Reported measurements

formula, source, core-level binding energy [eV]
"Os (powder, 4f7/2, referenced to C 1s at 285 eV, for Os)", measured, 50.7
"K2PdBr4 (2p3/2, for K)", measured, 293.2
"K2Pt(SCN)4 (Pt 4f7/2, for Pt)", measured, 72.8
"LiNi0.4Mn0.4Co0.2O2 (R-3m, powder, alpha-NaFeO2 type, 2p3/2, referenced to C 1s at 284.8 eV, for Mn)", measured, 642.3
"Pt0.8Fe0.2 ((111) face, 4f7/2, surface level, upper of two, for Pt)", measured, 70.9
"AlF3 (powder, η, Al 2s, main species, charge reference C 1s 285 eV, for Al)", measured, 123.1
"TiC (film, C 1s, nanocrystalline TiC in sputtered Ti-C coating, for C, 298 K)", measured, 281.8
"Pt (film, 4f5/2, for Pt)", measured, 74.8
"Nd (4d3/2, for Nd)", measured, 120.5
"DyMn0.5Fe0.5O3 (Pnma, powder, orthorhombic perovskite, 2p1/2, C 1s at 284.6 eV, for Mn)", measured, 653.6
"CuSbS2 (chalcostibite, 2p3/2, thermally treated sample, after surface cleaning, for Cu)", measured, 931.97
"SiO2 (Si 2p, for Si)", measured, 103.4
"InAs ((100) face, 3d, relative to valence band maximum, for As)", measured, 40.72
"LiSO2F (film, 2p doublet, lower line, component of mixed surface layer on Li, LiAsF6 electrolyte, for S)", measured, 170
"Au (4f7/2, relative to Fermi level, for Au)", measured, 83.96
"GaN (F-43m, zincblende, Ga 3d, relative to valence band maximum, for Ga)", measured, 17.7
"Sb (3d, for Sb)", measured, 537.3
"MnPS3 (3p, C 1s at 285.0 eV, for Mn)", measured, 48.8
"Cr (film, 2p1/2, elemental Cr in Co-Cr coating, for Cr)", measured, 583.6
"Tm (4d, spin-orbit pair not separated, for Tm)", measured, 175.5
"SiO2 (2p, for Si)", measured, 103.1
"RbI (4p, for Rb)", measured, 13.9
"As2O3 (3d, for As)", measured, 45
"LiCl (Cl 2p, for Cl)", measured, 199
"Na3PO4 (2p, for P)", measured, 132.2
"NaNO2 (1s, for Na)", measured, 1071.4
"Hg2Cl2 (calomel, 4f7/2, ref Au 4f7/2 84.0 eV, for Hg)", measured, 100.1
"HgO (Hg 5d, second signal, ionization energy corrected for charging, for Hg)", measured, 15.4
"CeO2 (O 1s, for O)", measured, 529.3
"CuFeS2 (chalcopyrite, S 2p, unleached pyrite-type ore mineral, minor pyrite present, for S)", measured, 162.7
"LiF (F 1s, for F)", measured, 686.4
"In2O3 (3d, for In)", measured, 452.3